Reported measurements

CaO (long-wavelength limit, n infinity) by measurement -> refractive index 1.804
BeAl2O4 (at 589 nm, chrysoberyl, natural mineral) by measurement -> refractive index 1.75
SiO2 (amorphous, film, at 633 nm, ion-assisted sputtering, 1200 V, 250 mA oxygen assist) by measurement -> refractive index 1.452
LaCl3 (P63/m, approximate, doped with 1% Pr) by measurement -> refractive index 1.77